compound & method & thermal conductivity [W/(m K)] \\
\hline
Sr0.95La0.05TiO3 (780 K) & experiment & 4.2 \\
Au (bonding wire) & experiment & 311 \\
Fe (Im-3m, α, 100 K) & experiment & 134 \\
PbO (ceramic, bulk density 7.98 g/cm3, not fully dense, 311 K) & experiment & 2.77 \\
Sb (trigonal) & experiment & 24 \\
Si3N4 (P63/m, β, single grain within a sintered ceramic, along c) & experiment & 180 \\
Bi2Te3 (370 K) & experiment & 4.6 \\
Bi2Te2.55Se0.45 (polycrystal, lattice part, n-type, pressed powder, 298 K) & experiment & 0.85 \\
Ti (high-purity grade, 323 K) & experiment & 20.5 \\
Ca1.9Sr0.1FeMoO6 (perovskite, 1250 K) & experiment & 3 \\
Be (P63/mmc, polycrystal, hcp, 873 K) & experiment & 105 \\
SnO2 (ceramic, approximate typical value, dense, fine-grained, 373 K) & experiment & 25 \\
MgAl2O4 (ceramic, 298 K) & experiment & 17 \\
Al2O3 (ceramic, 298 K) & experiment & 32.9 \\
Sr (1000 K) & experiment & 26 \\
Cu (polycrystal, fcc, electrolytic copper) & experiment & 386 \\